Laboratory data

Experiment gives SiO2 (low tridymite, monoclinic) a density of 2.26 g/cm³.
Experiments find that IBr (298 K) has a density of 4.3 g/cm³.
Experiment gives Ca3Cr2(SiO4)3 (uvarovite) a density of 3.77 g/cm³.
Experiments find that Cu (Fm-3m, ccp, 293 K) has a density of 8.94 g/cm³.
Experiments find that Ca(UO2)6(CO3)5(OH)4(H2O)6 (sharpite, calculated from X-ray cell) has a density of 4.61 g/cm³.
Experiment gives GeV4S8 (orthorhombic, 4 K) a density of 3.953 g/cm³.
Experiments find that Ca2B6O11(H2O)5 (colemanite, monoclinic) has a density of 2.42 g/cm³.
Experiments find that SrF2 (theoretical full density) has a density of 4.24 g/cm³.